As measured, Sb2S3 (stibnite, eps33, at 1 kHz, along c, 298 K) is found to have a static permittivity of 180.
As measured, MgO (at 1 kHz, 298 K) is found to have a static permittivity of 9.7.
As measured, BaTiO3 (film, at 1 GHz, undoped, epitaxial on LaAlO3) is found to have a static permittivity of 593.
As measured, Sr0.75Ba0.25Nb2O6 (approximate, along c) is found to have a static permittivity of 3000.
DyTiTaO6 (ceramic, microwave) was studied experimentally, and its static permittivity equals 35.
As measured, NH3 (solid, solid, below melting point, 194 K) is found to have a static permittivity of 4.8.
As measured, MgSO4 (298 K) is found to have a static permittivity of 8.2.
Ba0.85Ca0.15Ti0.9Hf0.1O3 (ceramic, rhombohedral-tetragonal phase boundary, 298 K) was studied experimentally, and its static permittivity equals 3500.
SiO2 (quartz, 100 Hz to 10 MHz, along c) was studied experimentally, and its static permittivity equals 4.6.
As measured, Si (at 10 GHz, resistivity 1000 ohm cm) is found to have a static permittivity of 12.
As measured, C (Fd-3m, diamond, at 1.6 MHz, 297 K) is found to have a static permittivity of 5.7.
Al2O3 (sapphire, microwave, one of two anisotropic values) was studied experimentally, and its static permittivity equals 9.4.
AgBr (static field, 298 K) was studied experimentally, and its static permittivity equals 13.
As measured, PbTiO3 (tetragonal perovskite, along a) is found to have a static permittivity of 111.
CdTe (F-43m, sphalerite) was studied experimentally, and its static permittivity equals 9.7.
As measured, SrTiO3 is found to have a static permittivity of 230.